compound & method & Néel temperature [K] \\
\hline
Fe2O3 (R-3c, α, bulk; printed as Curie temperature) & experiment & 948 \\
Tb0.3Y0.7Ag (cubic, approximate; finite correlation range) & experiment & 36 \\
TbPO4 & experiment & 2.05 \\
GdMn2Ge2 (antiferromagnetic from 96.5 K to 365 K) & experiment & 365 \\
FeF2 & experiment & 78.1 \\
NpRh2Sn (Pnma, polycrystal, Fe3C type, 8% Np/Rh antisite disorder, as-cast) & experiment & 34 \\
Ba2FeSbO6 & experiment & 12 \\
K2NiF4 (K2NiF4 type) & experiment & 98.7 \\
Gd2Ti2O7 (Fd-3m, pyrochlore, upper of two magnetic transitions) & experiment & 1.045 \\
CeCoGe3 (I4mm, tetragonal, first of three successive transitions) & experiment & 21 \\
CeB6 (cubic) & experiment & 2.3 \\
Fe0.8375Co0.1625Cl2 & experiment & 20 \\
Ni0.208Co0.792Cl2(H2O)6 & experiment & 2.58 \\
SmMn2Si2 & experiment & 398 \\
NpPd2Al3 & experiment & 38 \\
MnCl2 (anhydrous) & experiment & 1.96 \\
UNiSn (coincides with metal-semiconductor transition) & experiment & 47 \\
MnGe (P213, B20, helimagnetic ordering temperature) & experiment & 170 \\
Tb & experiment & 228 \\
ZnFe2O4 (Fd-3m, spinel) & experiment & 9.5 \\
MnSe2 (Pa-3, pyrite) & experiment & 56 \\
Co2.5Al0.5O4 (spinel) & experiment & 38 \\
FePS3 (C2/m, monoclinic) & experiment & 126 \\
RbCoCl3 (P63/mmc, CsNiCl3 type, approximate; upper of two magnetic transitions) & experiment & 28 \\